{"formula": "Sn (white, along c, 400 K)", "source": "measured", "linear thermal expansion coefficient [10⁻⁶/K]": 37}
{"formula": "HfO2", "source": "measured", "linear thermal expansion coefficient [10⁻⁶/K]": 6.8}
{"formula": "CaF2 (Fm-3m, fluorite, 298 to 573 K)", "source": "measured", "linear thermal expansion coefficient [10⁻⁶/K]": 22}
{"formula": "Al2O3 (polycrystal, 273 to 1600 K)", "source": "measured", "linear thermal expansion coefficient [10⁻⁶/K]": 8.4}
{"formula": "Al2O3 (trigonal, along c, 298 K)", "source": "measured", "linear thermal expansion coefficient [10⁻⁶/K]": 6.6}
{"formula": "BN (P63/mmc, hexagonal, along c, 293 K)", "source": "measured", "linear thermal expansion coefficient [10⁻⁶/K]": 40}
{"formula": "LiAlSiO4 (hexagonal β-eucryptite, along a)", "source": "measured", "linear thermal expansion coefficient [10⁻⁶/K]": 8.2}
{"formula": "Be13U (600 K)", "source": "measured", "linear thermal expansion coefficient [10⁻⁶/K]": 16}
{"formula": "Cu (commercially pure)", "source": "measured", "linear thermal expansion coefficient [10⁻⁶/K]": 17}
{"formula": "TaN (approximate value, 294 to 977 K)", "source": "measured", "linear thermal expansion coefficient [10⁻⁶/K]": 3.6}
{"formula": "Si (80 K)", "source": "measured", "linear thermal expansion coefficient [10⁻⁶/K]": -0.47}
{"formula": "Pt (500 K)", "source": "measured", "linear thermal expansion coefficient [10⁻⁶/K]": 9.6}
{"formula": "Se (along c, 293 K)", "source": "measured", "linear thermal expansion coefficient [10⁻⁶/K]": -3.8}
{"formula": "Ag (mean up to 100 C)", "source": "measured", "linear thermal expansion coefficient [10⁻⁶/K]": 19}
{"formula": "Mg (P63/mmc, polycrystal, hcp, 300 K)", "source": "measured", "linear thermal expansion coefficient [10⁻⁶/K]": 25}
{"formula": "Co (473 K)", "source": "measured", "linear thermal expansion coefficient [10⁻⁶/K]": 14}
{"formula": "Pr0.5Sr0.5MnO3 (Pnma, orthorhombic perovskite, GdFeO3 type)", "source": "measured", "linear thermal expansion coefficient [10⁻⁶/K]": 12}
{"formula": "Ti3AlC2 (polycrystal, 312 MAX phase)", "source": "measured", "linear thermal expansion coefficient [10⁻⁶/K]": 9}
{"formula": "Al2O3 (ceramic, sintered, 2% porosity, 300 K)", "source": "measured", "linear thermal expansion coefficient [10⁻⁶/K]": 5}
{"formula": "LiIO3 (α, along a, 295 K)", "source": "measured", "linear thermal expansion coefficient [10⁻⁶/K]": 25}
{"formula": "ZrO2 (tetragonal, approximate value, along a)", "source": "measured", "linear thermal expansion coefficient [10⁻⁶/K]": 10}
{"formula": "BaPrCo1.5Fe0.5O6 (oxygen-deficient (O6-δ), average including chemical expansion, 298 to 1073 K)", "source": "measured", "linear thermal expansion coefficient [10⁻⁶/K]": 26}
{"formula": "SiO2 (amorphous, fused silica, opaque fused silica containing small gas bubbles, 273 to 1273 K)", "source": "measured", "linear thermal expansion coefficient [10⁻⁶/K]": 0.54}
{"formula": "Mg (polycrystal, 173 K)", "source": "measured", "linear thermal expansion coefficient [10⁻⁶/K]": 22}